Reported measurements

compound, source, hyperfine field [kOe]
"V2O3.06 (polycrystal, 57Fe-doped sample, for Fe, 2 K)", lab-measured, 283
"KMn0.99Fe0.01F4 (for Fe, 1.6 K)", lab-measured, 481
"La0.6Sr0.4FeO3 (R-3c, rhombohedral, Fe(3-x)+ sextet 1, oxygen-deficient, quenched in CO/CO2 90:10, for Fe, 298 K)", lab-measured, 535.3
"Fe2O3 (film, hematite, laser-treated steel surface A2, for Fe, 298 K)", lab-measured, 515
PdMnSb (for Sb), lab-measured, 300
"Fe0.99O (centre of a spread of fields, ±20 kG, for Fe, 77 K)", lab-measured, 340
"Mn2CoSn (Pm-3m, B2 (disordered), component of broad field distribution, disordered alloy, for Sn, 50 K)", lab-measured, 120
"ErNiCo (extrapolated to 0 K, for Er, 0 K)", lab-measured, 7830
"GdPt2Si2 (for Gd, 4.1 K)", lab-measured, 276
"Fe2.25Mn0.75Si (B site, for Mn)", lab-measured, 230
"Mn5Ge3 (P63/mcm, D8_8, 4d site, for Mn, 4.2 K)", lab-measured, 195
"Mn0.2Zn0.8Fe2O4 (B site, fitted pattern 1, in 50 kOe applied field, for Fe, 30 K)", lab-measured, 441